Measured properties

| compound | density [g/cm³], experimental |
|---|---|
| Sr2(BN2)I (monoclinic, calculated from X-ray cell) | 3.936 |